Values from experiment

- Fe (film, 2p3/2, metallic component of air-exposed film, C1s at 285.0 eV, for Fe): core-level binding energy (experimental) 707 eV
- NiWO4 (W 4f7/2, for W): core-level binding energy (experimental) 35.2 eV
- KIO4 (3s, charging-corrected, relative to vacuum, for K): core-level binding energy (experimental) 37.6 eV
- SnS2 (S 2p3/2, surface-cleaned, for S): core-level binding energy (experimental) 161.45 eV
- RbMnFe(CN)6 (low-temperature phase, 2p3/2, for Mn): core-level binding energy (experimental) 642.5 eV
- Si (2p, bulk component, for Si): core-level binding energy (experimental) 99.2 eV
- Ru (M3 edge (3p3/2), for Ru): core-level binding energy (experimental) 461.4 eV
- TiN (2p, for Ti): core-level binding energy (experimental) 455.5 eV